Experimental results

Measurements on Fe3N (hexagonal) yield a unit cell of a = 2.695 Å, c = 4.362 Å.
By experiment, one obtains for K2(UO2)2(PO4)2(H2O)6 (powder, meta-ankoleite, tetragonal, natural, with minor Ba) a unit cell of a = 6.99 Å, c = 8.89 Å.